Measured properties

Q: What Young's modulus has been measured for Ti0.25Nb0.75 (298 K)?
A: 104 GPa.

Q: What Young's modulus has been measured for W (bcc)?
A: 392.27 GPa.

Q: What Young's modulus has been measured for C (amorphous, film, sputtered carbon film)?
A: 410 GPa.

Task: give the experimental result for Mg3Si2O5(OH)4 (chrysotile, asbestos fibre, typical value, along fibre axis).
Answer: Young's modulus 160 GPa

Q: What Young's modulus has been measured for Li (cubic, 298 K)?
A: 9.21 GPa.

Q: What Young's modulus has been measured for Ti0.64Nb0.36 (77 K)?
A: 82.4 GPa.

Q: What Young's modulus has been measured for Mo (drawn wire, approximate)?
A: 358 GPa.

Task: give the experimental result for C60 (pristine fullerite).
Answer: Young's modulus 12.6 GPa